Laboratory data

composition	magnetic order (lab-measured)
Fe0.70Mn0.25Al0.05 (Fm-3m, powder, fcc, disordered alloy)	antiferromagnetic
LaOFeAs (undoped, magnetic cell doubled along c)	antiferromagnetic
CrVO4 (Cmcm, powder, orthorhombic Cmcm)	antiferromagnetic
La2Co3	antiferromagnetic
Cu2MnGa (Heusler, ordered Fe3Al type)	ferromagnetic
GdAg (amorphous, sputtered amorphous alloy)	ferromagnetic
CoNi	ferromagnetic
Ho (conical spiral with net moment along c)	ferromagnetic